Experimental results

In the laboratory, ZrSiO4 (ceramic, substantially pure body, 298 to 473 K) shows a linear thermal expansion coefficient of 3.68 10⁻⁶/K.

In the laboratory, Sn (tetragonal, along c, 293 K) shows a linear thermal expansion coefficient of 32.5 10⁻⁶/K.

According to lab measurements, Ca2Mg5Si8O22(OH)2 (tremolite, along b, 297 to 973 K) has a linear thermal expansion coefficient of 11.7 10⁻⁶/K.

According to lab measurements, Mg (polycrystal, >99% pure, annealed, 298 K) has a linear thermal expansion coefficient of 27 10⁻⁶/K.

According to lab measurements, AlN (P63mc, ceramic, wurtzite, hot-pressed, 300 to 473 K) has a linear thermal expansion coefficient of 4.03 10⁻⁶/K.

According to lab measurements, Zn (P63/mmc, hcp, along c, 293 K) has a linear thermal expansion coefficient of 64 10⁻⁶/K.

According to lab measurements, Co0.683Fe0.311Mn0.005 (polycrystal, well-annealed, provisional evaluated values, 800 K) has a linear thermal expansion coefficient of 12.9 10⁻⁶/K.

According to lab measurements, TiC (298 to 1273 K) has a linear thermal expansion coefficient of 8 10⁻⁶/K.

According to lab measurements, PuO2 (1273 K) has a linear thermal expansion coefficient of 13.1 10⁻⁶/K.

In the laboratory, Ni (annealed) shows a linear thermal expansion coefficient of 13.1 10⁻⁶/K.

In the laboratory, Al4SiO8 (orthorhombic, along a, 573 to 1173 K) shows a linear thermal expansion coefficient of 4.1 10⁻⁶/K.

In the laboratory, Al6Si2O13 (ceramic, mullite, average of a, b and c axes, 1073 to 1573 K) shows a linear thermal expansion coefficient of 6.3 10⁻⁶/K.